Values from experiment

Researchers measured SrTiO3 (1e+20 carriers per cm³, perovskite, oxygen-deficient, n-type, maximum over carrier concentration) and found that its superconducting temperature is 0.3 K. When TlCa2Ba2Cu3O9 (film, c-axis oriented, annealed film) is measured, the superconducting temperature is 110 K. When Mo0.5Re0.5 (P42/mnm, sigma) is measured, the superconducting temperature is 4.7 K. Researchers measured Zn (P63/mmc, hcp) and found that its superconducting temperature is 0.825 K. Researchers measured Hg0.8Mn0.2Ba2CuO4 (1201, midpoint, as-synthesised) and found that its superconducting temperature is 90 K. Researchers measured Al5Nb44V5Zr11Ti35 (Im-3m, polycrystal, bcc, arc-melted, nominal composition) and found that its superconducting temperature is 6.75 K. When ErRh4B4 (bulk, arc melted, nominal composition) is measured, the superconducting temperature is 8.9 K. Researchers measured (Y0.7Th0.3)2C3.1 (Pu2C3 type, cubic) and found that its superconducting temperature is 17 K. Researchers measured Ta2B (traces of gamma-TaB) and found that its superconducting temperature is 5.4 K. Researchers measured PrMo6Se8 (Chevrel) and found that its superconducting temperature is 9.2 K. When ScAlAu2 (CsCl type) is measured, the superconducting temperature is 4.4 K. When Al is measured, the superconducting temperature is 1.13 K.